Na2Al2Si3O10(H2O)2 (natrolite) by measurement -> unit cell a = 18.296 Å, b = 18.631 Å, c = 6.587 Å
Hg2Cl2 (tetragonal) by measurement -> unit cell a = 4.459 Å, c = 11 Å
Hf2Fe (Fd-3m) by measurement -> unit cell a = 12.07 Å
Li0.965Al0.0220Fe0.9835PO4 (powder, olivine, Al-doped, trace Cr and Mg, carbon-coated) by measurement -> unit cell a = 10.318 Å, b = 6.015 Å, c = 4.692 Å
LuCl3(H2O)6 (298 K) by measurement -> unit cell a = 9.545 Å, b = 6.452 Å, c = 7.798 Å
NaOH (α, TlI type (B33)) by measurement -> unit cell a = 3.4 Å, b = 3.4 Å, c = 11.32 Å
Co0.66Mo6Te8 (R-3, rhombohedral, hexagonal axes) by measurement -> unit cell a = 10.18 Å, c = 11.58 Å
(NH4)3Rh(NO2)6 (cubic) by measurement -> unit cell a = 10.91 Å
AgZn (β, cI2) by measurement -> unit cell a = 3.15 Å
HfS3 (ZrSe3 type) by measurement -> unit cell a = 5.1 Å
Gd1.02S0.90 by measurement -> unit cell a = 5.555 Å
FeNb0.6W0.4O4 (powder, wolframite) by measurement -> unit cell b = 5.656 Å
Na2MnFeF7 (P3121, trigonal weberite type, 298 K) by measurement -> unit cell a = 7.488 Å, c = 18.257 Å
Cd(OH)2 (P-3m1, brucite type) by measurement -> unit cell a = 3.496 Å
Rb(VO)(PO4) by measurement -> unit cell a = 7.867 Å, b = 7.585 Å, c = 8.377 Å
ErPt2Al3 (powder, YPt2Al3 type) by measurement -> unit cell a = 10.773 Å, b = 18.66 Å, c = 4.131 Å
KCoO2 (powder, α, tetragonal) by measurement -> unit cell a = 3.797 Å, c = 7.87 Å
Li2ZnGeS4 (α, orthorhombic, smaller cell, different axis setting) by measurement -> unit cell a = 7.83 Å, b = 6.53 Å, c = 6.21 Å
MgAl2O4 (Fd-3m, spinel, heat-treated at 1050 C, inversion 0.38) by measurement -> unit cell a = 8.085 Å
(ZrO2)0.8448(Y2O3)0.1552 (cubic, yttria-stabilized) by measurement -> unit cell a = 5.153 Å
Tl3Zr1.4Sn1.6Te6 (trigonal) by measurement -> unit cell a = 4.344 Å, c = 23.43 Å
Ba2Ca2.5Cu3.5O8 (I4/mmm, polycrystal) by measurement -> unit cell a = 3.85 Å, c = 28.2 Å
Na0.67WO3 (cubic, 298 K) by measurement -> unit cell a = 3.846 Å
CaAs2O6 (P-31m, PbSb2O6 type) by measurement -> unit cell a = 4.83 Å, c = 5.08 Å